According to lab measurements, N2H6(ClO4)2 (solid) has a formation enthalpy of -293.3 kJ/mol. In the laboratory, V2O5 (orthorhombic, 298 K) shows a formation enthalpy of -1552 kJ/mol. According to lab measurements, KBr has a formation enthalpy of -390.4 kJ/mol. In the laboratory, Ag2S (beta, 298 K) shows a formation enthalpy of -29.3 kJ/mol.